Values from experiment

Measurements on YbCl2 (SrI2 type) yield a unit cell of a = 13.14 Å.
By experiment, one obtains for Cu2ZnGeTe4 (tetragonal) a unit cell of a = 5.999 Å, c = 11.918 Å.
Measurements on UGa3 (Pm-3m, AuCu3 type, given as U-U distance) yield a unit cell of a = 4.26 Å.
By experiment, one obtains for CaB6 (cubic) a unit cell of a = 4.154 Å.
By experiment, one obtains for NaVBP2O7(OH)3 (monoclinic) a unit cell of a = 10.415 Å, b = 8.236 Å, c = 9.196 Å.
By experiment, one obtains for MgO (Fm-3m, periclase, rock salt type) a unit cell of a = 4.2 Å.
By experiment, one obtains for DyBa2Cu3O7 (orthorhombic 123) a unit cell of a = 3.828 Å.
By experiment, one obtains for Mg(OH)1.67Cl0.33 (P-3m1, C6 type) a unit cell of a = 3.21 Å, c = 5.62 Å.
Measurements on PtTl (P6/mmm, CoSn type) yield a unit cell of a = 5.616 Å, c = 4.648 Å.
Measurements on FeB (B27) yield a unit cell of a = 4.053 Å.
Measurements on Fe2O3 (α, hematite) yield a unit cell of a = 5.036 Å, c = 13.749 Å.
By experiment, one obtains for La0.45Pr0.45Sr0.1Ga0.8Mg0.2O2.85 (Pm-3m, powder, cubic perovskite) a unit cell of a = 3.888 Å.
By experiment, one obtains for Ca20Al26Mg3Si3O68 (pleochroite (Q phase)) a unit cell of a = 27.638 Å, b = 10.799 Å, c = 5.123 Å.
By experiment, one obtains for Cu1.96S (djurleite) a unit cell of a = 26.9 Å, b = 15.72 Å, c = 13.57 Å.
By experiment, one obtains for Mo2.06S3 (monoclinic, sub-cell; true cell has all axes doubled, 298 K) a unit cell of a = 6.092 Å, b = 3.208 Å, c = 8.633 Å.
Measurements on BaThO3 (E2_1 (perovskite type)) yield a unit cell of a = 4.49 Å.
By experiment, one obtains for VOSO4(H2O)6 (triclinic cell, 120 K) a unit cell of a = 6.19 Å, b = 7.471 Å, c = 10.1 Å.
Measurements on BaNd0.5Nb0.5O3 (tetragonal perovskite, cell of 8 formula units) yield a unit cell of c = 8.54 Å.
By experiment, one obtains for HgSe (F-43m, zinc blende, 300 K) a unit cell of a = 6.07 Å.
By experiment, one obtains for Na6Zn(SO4)4(H2O)2 (triclinic) a unit cell of a = 6.052 Å, b = 6.815 Å, c = 10.141 Å.
By experiment, one obtains for GdB4 (tetragonal) a unit cell of a = 7.133 Å, c = 4.047 Å.
By experiment, one obtains for Al2Se3 (α, monoclinic) a unit cell of a = 11.68 Å, b = 6.73 Å, c = 7.33 Å.
By experiment, one obtains for CeFe2.35Mn9.65 (I4/mmm, ThMn12 type) a unit cell of a = 8.573 Å, c = 4.777 Å.
By experiment, one obtains for W5Si3 (P63/mcm, hexagonal, stabilized by carbon) a unit cell of a = 7.18 Å, c = 4.84 Å.
Measurements on Be(OH)2 (C31 type) yield a unit cell of a = 4.61 Å, b = 7.02 Å, c = 4.53 Å.
By experiment, one obtains for BiSe (P-3m1, nevskite) a unit cell of a = 4.212 Å, c = 22.942 Å.
By experiment, one obtains for AlH2P3O10 (form II, P21/n setting) a unit cell of a = 7.234 Å, b = 8.522 Å, c = 11.618 Å.
By experiment, one obtains for CuAlO2 (rhombohedral) a unit cell of a = 2.864 Å, c = 16.95 Å.
By experiment, one obtains for Ni2Mn5Bi4 (F-43m, powder, 293 K) a unit cell of a = 12.161 Å.
Measurements on Ba2NaReO6 (Fm-3m, ordered perovskite) yield a unit cell of a = 8.278 Å.
By experiment, one obtains for CoPS (pyrite-type derivative, tetragonal, 298 K) a unit cell of a = 5.414 Å, c = 5.43 Å.
Measurements on Hf (Im-3m, beta, bcc (A2), contains 2.9 at.% Zr, 2073 K) yield a unit cell of a = 3.615 Å.